According to lab measurements, Fe (hot-rolled) has a density of 7.87 g/cm³.
In the laboratory, S (orthorhombic, native mineral, specific gravity) shows a density of 2.05 g/cm³.
According to lab measurements, CuCl2(H2O)2 (Pmna, X-ray density) has a density of 2.48 g/cm³.
In the laboratory, Ge0.05As0.3Se0.65 (amorphous) shows a density of 4.538 g/cm³.